Values from experiment

In the laboratory, CaTi0.34Mg0.22Nb0.44O3 (ceramic, microwave frequency) shows a static permittivity of 48.
According to lab measurements, Na0.46K0.04Bi0.5TiO3 (rhombohedral, poled, at 1 kHz, along [001], 298 K) has a static permittivity of 683.